composition & method & superconducting temperature [K] \\
\hline
La3In & experiment & 10.4 \\
NbO (ordered defect NaCl type) & experiment & 1.5 \\
YBa2Cu3O7 (orthorhombic, slightly oxygen deficient) & experiment & 93 \\
(TaNb)0.7(HfZrTi)0.5 (Im-3m, bcc) & experiment & 7.2 \\
La (β) & experiment & 6.1 \\
Pb (zone-melted) & experiment & 7.175 \\
NbC0.3N0.7 (maximum reported value) & experiment & 17.8 \\
Ta0.525Nb0.525Hf0.65Zr0.65Ti0.65 (Im-3m, film, bcc) & experiment & 5.6 \\